Laboratory data

| compound | core-level binding energy [eV], measured |
|---|---|
| TiO2 (film, 2p3/2, untreated film, for Ti) | 458.1 |